Q: What defect level above the valence band has been measured for Si (acceptor, optical ionization energy, for In)?
A: 0.16 eV.

Q: What defect level above the valence band has been measured for GaAs (D0/D+ mid-gap level, optical threshold, Zn-doped p-type, for As antisite (EL2), 1.7 K)?
A: 0.74 eV.

Task: give the experimental result for Si (bistable defect, for Au-Ni pair).
Answer: defect level above the valence band 0.48 eV

Q: What defect level above the valence band has been measured for GaAs (acceptor (-/0), substitutional on cation site, for Co)?
A: 0.16 eV.